Experimental results

| composition | linear thermal expansion coefficient [10⁻⁶/K], experimental |
|---|---|
| U (α, along c, 298 K) | 19 |